composition	formation enthalpy (measured) [kJ/mol]
PbO (P4/nmm, litharge, 298 K)	-219
SrBr2(H2O)1 (298 K)	-1030
OsCl4 (298 K)	-255
BeCl2 (298 K)	-498
Ni3Si	-141
FeCO3 (R-3c, siderite, 298 K)	-737
CuS (298 K)	-51
CrN (298 K)	-125
Al2O3 (R-3c, corundum, 298.15 K)	-1680
Se (amorphous, vitreous, 298 K)	5
EuF3 (Pnma, orthorhombic, 298.15 K)	-1580
Fe2O3 (R-3c, hematite, internally consistent dataset, optimised value, 298 K)	-822
BaCl2 (298 K)	-855
CoSO4 (α, 298.15 K)	-888
Si3N4 (P63, β)	-828
Mg3Ce	-72
Mo2C (P63/mmc, β, hexagonal L'3, 298 K)	-49
LaSi (298 K)	-130
AlBr3 (298 K)	-526
NaPO3 (rhomb, 298 K)	-1220
SbCl3 (298 K)	-382
Sn(OH)4 (precipitated, 298 K)	-1110
WC (hexagonal, error above 10%, 298 K)	-38
NaCl (298 K)	-413
U3O7 (298 K)	-3430
SeO2 (298 K)	-226
NaAlSi3O8 (albite, 298 K)	-3920
CoCr2O4 (spinel, 298 K)	-1430
PbS (298 K)	-98
Ca3(PO4)2 (298 K)	-4120
BaO	-581
Fe2O3 (haematite, 298 K)	-824